Reported measurements

compound	hole mobility (measured) [cm²/(V s)]
Si (purest material available, drift, 300 K)	450
Bi2Te3 (4.7e+18 carriers per cm³, conductivity mobility, in the basal plane, 298 K)	464
Ga2O3 (C2/m, film, 1e+08 carriers per cm³, β, Zn-doped, p-type; hole density is at room temperature)	2
CuO (C2/c, 7.4e+19 carriers per cm³, monoclinic, p-type, Hall)	0.12